[measured] Th (polycrystal, α, for Fe): diffusion prefactor D0 = 0.005 cm²/s
[measured] Zr (Im-3m, polycrystal, β, for Ta, 1173 to 1473 K): diffusion prefactor D0 = 5.5e-05 cm²/s
[measured] Cu (for H, 600 to 1100 K): diffusion prefactor D0 = 0.00035 cm²/s
[measured] Ti (polycrystal, β, for Mo, 1373 to 1833 K): diffusion prefactor D0 = 0.24 cm²/s